compound & method & magnetic anisotropy constant [MJ/m³] \\
\hline
MnAl (P4/mmm, film, τ, L1_0, perpendicular anisotropy constant, epitaxial film on GaAs(001)) & experiment & 1.365 \\
Gd2Co14B (effective K1, 4.2 K) & experiment & -1.4 \\
Mn0.40Ni0.20Fe2.40O4 (K1, 290 K) & experiment & -0.0039 \\
BaFe12O19 (P63/mmc, magnetoplumbite, easy axis along c) & experiment & 0.32 \\
Y2Co14B (4.2 K) & experiment & -1.4 \\
Co0.65Ni0.35 (K1; composition in %, 293 K) & experiment & -0.0258 \\
Co77Cr23 (P63/mmc, film, hcp, 25 nm thick film, 298 K) & experiment & 0.0511 \\
Th2Fe14B (effective K1, 298 K) & experiment & 1.3 \\
Co (hexagonal) & experiment & 0.4 \\
Mn2.77Ga (I4/mmm, film, D0_22, uniaxial Ku, on SrTiO3 (001), 300 K) & experiment & 1.37 \\
Mn5Ge3 (P63/mcm, hexagonal Mn5Si3 (D8_8) type, c-axis easy, 300 K) & experiment & 0.03 \\
Ni0.8Fe2.2O4 & experiment & -0.0039 \\